Reported measurements

According to lab measurements, CsBr2Cl has a melting point of 191 °C. According to lab measurements, LiPF6 has a melting point of 194 °C. According to lab measurements, TeCl2 has a melting point of 208 °C. According to lab measurements, FeI2 has a melting point of 587 °C. According to lab measurements, Cu4La (incongruent, approximate) has a melting point of 785 °C. In the laboratory, IrF5 (MoF5 type) shows a melting point of 105 °C. In the laboratory, Mg2B2O5 (whiskers) shows a melting point of 1360 °C. According to lab measurements, KAlBr3I (incongruent) has a melting point of 177 °C.